compound & method & size of the conduction band offset [eV] \\
\hline
Ta2O5 (film, with Si, Ta2O5's edge is higher) & experiment & 0.9 \\